Measured properties

formula	unit cell (experimental)
Fe13.6Mn3.4Gd2 (R-3m, powder, Th2Zn17 type)	a = 8.532 Å, c = 12.435 Å
(NH4)2Pt(SCN)6	a = 6.78 Å, c = 10.47 Å
Cr3Se4 (monoclinic)	a = 6.32 Å, b = 3.62 Å, c = 11.77 Å
Tm1.197Fe4B4 (298 K)	a = 6.96 Å
Li1.25Mn1.5Ga0.25O4 (Fd-3m, spinel)	a = 8.19 Å
MgNi2 (P63/mmc, C36)	c = 15.85 Å
CrCuS4Ti (Fd-3m, spinel)	a = 9.943 Å
BaFI (P4/nmm, PbFCl type)	c = 7.977 Å
Ba0.5Sr0.4Eu0.1MgAl10O17 (hexagonal)	a = 5.629 Å, c = 22.54 Å
Cu2OCl2 (melanothallite)	a = 7.469 Å, b = 9.597 Å, c = 9.7 Å
Pd3In (I4/mmm, A6)	a = 4.06 Å, c = 3.79 Å
Zn(NH3)2F2	a = 7.534 Å, b = 4.283 Å, c = 12.02 Å
Au3.69Ba4Ge2Te9 (orthorhombic)	a = 13.581 Å, b = 20.703 Å, c = 8.642 Å
Ti3Al (Ni3Sn type, hexagonal cell doubled along a)	a = 11.543 Å
Li0.5CoO2 (hexagonal phase II)	c = 14.6 Å
VC (Fm-3m, NaCl type, stoichiometric composition)	a = 4.169 Å
UO3 (α, hexagonal)	a = 3.971 Å
TlBa2Ca2Cu3O9 (Tl-1223, self-flux grown, nominal oxygen content)	a = 3.853 Å
TlSCN (KSCN type)	a = 6.8 Å, b = 6.78 Å
PSn0.7 (rhombohedral, hexagonal axes)	a = 4.433 Å, c = 28.394 Å
V8O15 (Magneli phase, triclinic, metallic, triclinic, Le Page-Strobel L-cell setting, 298 K)	a = 5.431 Å, b = 7.017 Å, c = 42.896 Å
TiTe2 (P-3m1, CdI2 type)	c = 6.54 Å
VO (Fm-3m, rock-salt)	a = 4.09 Å
Ni50.3Mn26.9Ga22.8 (Fm-3m, polycrystal, L21 austenite, 298 K)	a = 5.83 Å